| Compound | $E_g$ (eV) |
|---|---|
| BaZn(TeO3)Cl2 | 4.48 |
| CrSiTe3 | 0.4 |